Values from experiment

| composition | refractive index, lab-measured |
|---|---|
| ZnSe (at 4000 nm, CVD material, 298 K) | 2.433 |
| SrSO4 (Pnma, at 589 nm, celestine, mean over optical directions) | 1.62 |
| BaB2(SiO4)2 (at 589 nm, greatest principal value) | 1.656 |
| Al2O3 (R-3c, corundum, sapphire gemstone) | 1.77 |
| Fe3(AsO4)2(H2O)8 (at 589 nm, least principal value) | 1.635 |
| CuCl (at 10000 nm, cubic, 298 K) | 1.9245 |
| VSi2 | 3.849 |
| GaAs (at 3390 nm, cubic, point group -43m) | 3.3 |
| ZnO (at 600 nm, hexagonal, 6mm, in the basal plane) | 1.999 |
| NaCl (at 400 nm) | 1.5677 |
| Co (at 886 nm, along c) | 3.37 |
| LiAlSi4O10 (P2/c, at 589 nm, petalite, greatest principal value) | 1.516 |